Measured properties

- Mg3SiO4F2 (Pnma, at 589 nm, norbergite, natural mineral, some OH replacing F, middle principal value): refractive index (lab-measured) 1.57
- KH2PO4 (at 694.3 nm, along c): refractive index (lab-measured) 1.466
- TbOF (at 589 nm): refractive index (lab-measured) 1.77
- SiO2 (at 550 nm, quartz, along c, 300 K): refractive index (lab-measured) 1.55
- Ba0.25Sr0.75Nb2O6 (tungsten bronze, along c): refractive index (lab-measured) 2.2987
- NaBePO4 (P21/c, at 535 nm, beryllonite, Tl line, middle principal value): refractive index (lab-measured) 1.5604
- CdGeP2 (at 10600 nm, tetragonal, along c): refractive index (lab-measured) 3.1563
- Ge (at 12398 nm): refractive index (lab-measured) 4.0063
- HgO (at 671 nm, montroydite, greatest principal value): refractive index (lab-measured) 2.65
- Na3AlF6 (at 589 nm, cryolite, average over directions): refractive index (lab-measured) 1.338
- Na3AlF6 (film, at 500 nm, cryolite): refractive index (lab-measured) 1.35
- CaSO4 (anhydrite, red light, middle principal value): refractive index (lab-measured) 1.576